Values from experiment

## KAl3Si3O10(OH)2 (muscovite, isotropic mean value for mineral)
Lab-measured results
Poisson's ratio: 0.25

## Fe0.995Mo0.005 (minor C, Si, Mn, 0.27% Ni impurities, 298 K)
Lab-measured results
Poisson's ratio: 0.29

## C (polycrystal, graphite, pyrolytic graphite, in the basal plane, 298 K)
Lab-measured results
Poisson's ratio: -0.2

## ZnO (ceramic, 0.5% porosity, 298 K)
Lab-measured results
Poisson's ratio: 0.351

## Cu
Lab-measured results
Poisson's ratio: 0.364

## Al3Ti
Lab-measured results
Poisson's ratio: 0.18

## KBr (Fm-3m, polycrystal, NaCl structure, Voigt-Reuss-Hill average of single-crystal constants, 298 K)
Lab-measured results
Poisson's ratio: 0.283

## Si3N4 (ceramic, sintered, 298 K)
Lab-measured results
Poisson's ratio: 0.28